Values from experiment

- Li3NiMnCoO6 (ceramic, layered, approximate, common value for all Li contents studied, up to 500 C, for Li): activation energy of diffusion (lab-measured) 0.8 eV
- InSb (for Zn): activation energy of diffusion (lab-measured) 0.7 eV
- Si (for P): activation energy of diffusion (lab-measured) 3.66 eV
- Fe80B20 (amorphous, for P): activation energy of diffusion (lab-measured) 1.9 eV
- TiC0.887 (for C, 1723 to 2553 K): activation energy of diffusion (lab-measured) 4.6313 eV
- Ni (for Ni, 1253 to 1673 K): activation energy of diffusion (lab-measured) 2.955 eV
- Al (Fm-3m, fcc, for Al): activation energy of diffusion (lab-measured) 1.28 eV
- LiF (for F, 873 to 1063 K): activation energy of diffusion (lab-measured) 2.2 eV
- CdTe (condition labelled I, undefined, for In, 773 to 1123 K): activation energy of diffusion (lab-measured) 2.21 eV
- BeO (P63mc, wurtzite, for O, 1573 to 1973 K): activation energy of diffusion (lab-measured) 2.97 eV
- Ge (for Pb, 1073 K): activation energy of diffusion (lab-measured) 3.6 eV
- Nb (interstitial impurity, for C): activation energy of diffusion (lab-measured) 1.4 eV
- ZnO (atomic deuterium in plasma-exposed bulk ZnO, for D): activation energy of diffusion (lab-measured) 0.17 eV
- Si (intrinsic, for As): activation energy of diffusion (lab-measured) 4.1 eV
- MgO (for O): activation energy of diffusion (lab-measured) 3.5617 eV
- Nb2O5 (α, oxygen pressure 1 atm, for O, 1123 to 1473 K): activation energy of diffusion (lab-measured) 2.14 eV